[measured] Mg2SiO4 (ceramic, forsterite, microwave frequency, purified material): static permittivity = 6.8
[measured] LiNbO3 (film, as-grown <0001>-textured sputtered film on Si): static permittivity = 29
[measured] ZnO (P63mc, wurtzite, clamped (constant strain), in the basal plane): static permittivity = 7.57
[measured] Ca4.38Ni0.62Nb2TiO12 (ceramic, at microwave frequency): static permittivity = 42